[experimental] UNiSn (powder, cubic): Néel temperature = 45 K
[experimental] NiPS3 (C2/m, approximate): Néel temperature = 155 K
[experimental] Mn (Fm-3m, γ (fcc), quenched): Néel temperature = 540 K
[experimental] UOSe: Néel temperature = 90 K